Table 4. Forbidden gap of some solids
Material	$E_g$ (eV)
AgTe	0.73
Ag2SnSe3	0.81